When TiC (ceramic, cubic) is measured, the resistivity is 105 μΩ cm.
When Cu0.893Ni0.107 (polycrystal, 400 K) is measured, the resistivity is 14.81 μΩ cm.